compound	band gap (measured) [eV]
Sr2IrO4	0.24
CrSiTe3 (indirect)	0.4
Ru2Si3 (Pbcn, orthorhombic)	1.04
AlAs (F-43m, zincblende, indirect, 300 K)	2.24